Measured properties

According to lab measurements, Al9HSi4Fe2O24 (C2/m, at 589 nm, staurolite, middle principal value) has a refractive index of 1.7.
According to lab measurements, CaSO4 (at 589 nm, anhydrite, mean of principal indices) has a refractive index of 1.6.
According to lab measurements, Na6Si13O29(H2O)11 (at 589 nm, α, greatest principal value) has a refractive index of 1.5.
According to lab measurements, Be3Al2Si6O18 (at 589 nm, beryl, single listed index) has a refractive index of 1.6.
According to lab measurements, CaF2 (Fm-3m, at 10000 nm, fluorite, approximate value) has a refractive index of 1.3.
In the laboratory, SiO2 (at 589.3 nm, quartz, relative to air, in the basal plane, 298 K) shows a refractive index of 1.5.
According to lab measurements, SiC (P63mc, at 589 nm, wurtzite, in the basal plane) has a refractive index of 2.6.
In the laboratory, Al2O3 (at 589 nm, corundum, natural, least principal value) shows a refractive index of 1.8.